- SiO2 (quartz, along c): thermal conductivity (experimental) 10.66 W/(m K)
- In (superconducting state; typical value, depends on purity and specimen size, 0.4 K): thermal conductivity (experimental) 1.2 W/(m K)
- Al (commercially pure, 113 K): thermal conductivity (experimental) 215 W/(m K)
- Zn0.98Al0.02O (ball-milled sample, 1273 K): thermal conductivity (experimental) 5 W/(m K)
- SiO2 (amorphous, vitreous silica, 273 K): thermal conductivity (experimental) 1.3 W/(m K)
- Ti (polycrystal, commercially pure, ASTM grade 3, 198 K): thermal conductivity (experimental) 20.4 W/(m K)
- TiN (typical recommended value, 773 K): thermal conductivity (experimental) 25 W/(m K)
- Sc2O3 (Ia-3, bixbyite, 298 K): thermal conductivity (experimental) 17 W/(m K)